Experiment gives Th a work function of 3.5 eV.
Experiment gives ZrO2 (effective work function at T, 2000 K) a work function of 3.9 eV.
Experiment gives Mo ((111) face, bcc, mean of 3 values) a work function of 4.3 eV.
Experiment gives Pt (film, polycrystalline) a work function of 5.7 eV.
Experiment gives BaO (apparent (Richardson) work function) a work function of 1.5 eV.
Experiment gives Ag (before surface oxidation in air) a work function of 4.3 eV.
Experiment gives Mo (mean of scattered literature measurements) a work function of 4.3 eV.
Experiments find that CaO (Richardson constant 0.01 A/cm2K2) has a work function of 1.8 eV.
Experiments find that Ta (Im-3m, (100) face, bcc, mean of published values) has a work function of 4.2 eV.
Experiment gives Yb a work function of 2.5 eV.
Experiments find that Dy2O3 (effective work function, 1850 K) has a work function of 3 eV.
Experiments find that ZrN (effective thermionic, coating on W, 2000 K) has a work function of 4 eV.
Experiment gives GaN ((0001) face, p-type, some C and O residue, 298 K) a work function of 5.7 eV.
Experiments find that Hf (W0 in W = W0 + alpha T, extrapolated to 0 K) has a work function of 3.6 eV.
Experiment gives Ag a work function of 4.1 eV.
Experiments find that Cs has a work function of 2.2 eV.